[experimental] Si (for Sn, 1373 K): solid solubility = 6e+19 per cm³
[experimental] PbTe (maximum, PbTe saturated with Pb and Te, for Sb, 923 K): solid solubility = 2e+19 per cm³
[experimental] Si (for B, 1373 K): solid solubility = 3.3e+20 per cm³
[experimental] CdTe (total Au, melt doped, Cd pressure 0.15 atm, for Au, 1173 K): solid solubility = 5.2e+19 per cm³